Reported measurements

By experiment, one obtains for Ba2TiSi2O8 (fresnoite, 4 longer bonds of TiO5 square pyramid, for Ti-O) a bond length of 2 Å.
Measurements on K2Pb(OH)6 (R-3, for Pb-O) yield a bond length of 2.2 Å.
By experiment, one obtains for Ga0.49In0.51P (film, ordered, grown at 650 C, for Ga-P) a bond length of 2.4 Å.
Measurements on La0.95Al0.05FeO3 (orthorhombic perovskite, Fe-O1 bond, for Fe-O) yield a bond length of 2 Å.
By experiment, one obtains for InP (for In-P) a bond length of 2.5 Å.
By experiment, one obtains for NbSe3 (P21/m, NbSe3 type, monoclinic, Nb II-Se(8), cap, for Nb-Se) a bond length of 2.9 Å.
By experiment, one obtains for Sn (white tin, tetragonal, for Sn-Sn) a bond length of 3 Å.
Measurements on Cs (for Cs-Cs, 298 K) yield a bond length of 5.3 Å.
By experiment, one obtains for Cu2Mg (Fd-3m, Cu2Mg type (C15), for Cu-Mg) a bond length of 2.9 Å.
Measurements on GeAs (I4mm, powder, tetragonal high-pressure phase (distorted NaCl), quenched, for Ge-As) yield a bond length of 2.4 Å.
By experiment, one obtains for PbTiO3 (Pm-3m, cubic perovskite, above the Curie temperature, for Ti-O) a bond length of 2 Å.
Measurements on HoRhSi (Pnma, TiNiSi type, shortest of the Rh-Si distances, same plane, for Rh-Si) yield a bond length of 2.4 Å.
By experiment, one obtains for Mg2SiO4 (forsterite (olivine), mean of six, M2 site, for Mg-O) a bond length of 2.1 Å.
By experiment, one obtains for NaN3 (C2/m, α, mean of 6 neighbours, for Na-N) a bond length of 2.5 Å.
Measurements on Pd(CN)2(NH3)2 (P21/c, cis, monoclinic, mean, within cyano group, for C-N) yield a bond length of 1.1 Å.
Measurements on Tl0.96Pb0.04Sr2CuO4.65 (Pmmm, orthorhombic 1201, mixed Tl,Pb site, for Tl-O) yield a bond length of 2.2 Å.
By experiment, one obtains for ZnBr2 (for Zn-Br) a bond length of 2.4 Å.
By experiment, one obtains for CsHSO4 (P21/m, S-O(H), O in hydrogen bond, for S-O) a bond length of 1.5 Å.
By experiment, one obtains for PbS (Fm-3m, rock-salt, for Pb-S) a bond length of 3 Å.
Measurements on Na3ZrF7 (I4/mmm, α-Na3UF7 type, for Na-F) yield a bond length of 2.3 Å.
By experiment, one obtains for Cs2S6 (S(3)-S(4) bond in S6 chain, for S-S) a bond length of 2 Å.
Measurements on Mg2GeS4 (mean M-X distance, for Mg-S) yield a bond length of 2.6 Å.
Measurements on CaMgSi2O6 (C2/c, diopside, average, for Mg-O) yield a bond length of 2.1 Å.
By experiment, one obtains for NaAlSi3O8 (high albite (feldspar), mean of 4 bonds, T1o site, for (Al0.25Si0.75)-O) a bond length of 1.6 Å.
By experiment, one obtains for Na2SiO3(H2O)9 (mean Si-O distance in the silicate tetrahedra, for Si-O) a bond length of 1.6 Å.
By experiment, one obtains for SrO (Fm-3m, NaCl type, for Sr-O) a bond length of 2.6 Å.
Measurements on Sr2MnGaO5.13 (equatorial Mn-O, for Mn-O) yield a bond length of 1.9 Å.
By experiment, one obtains for N(SCl)2(AlCl4) (P21/m, monoclinic, mean, second AlCl4 unit, for Al-Cl) a bond length of 2.1 Å.
By experiment, one obtains for HfB2 (P6/mmm, C32, for Hf-B) a bond length of 2.5 Å.
Measurements on ScMnSi (P-62m, Fe2P type, for Sc-Si) yield a bond length of 2.7 Å.
Measurements on CaBe2P2O8 (P21/c, hurlbutite, Ca-O6, for Ca-O) yield a bond length of 2.5 Å.
By experiment, one obtains for Cu0.213Cr0.752Fe2.035O4 (Fd-3m, powder, spinel, mean over mixed cations on octahedral B site, for B-O, 298 K) a bond length of 2.1 Å.